formula, source, Knoop hardness [kgf/mm²]
SrF2 (along [110]), measured, 140
SiC, measured, 3720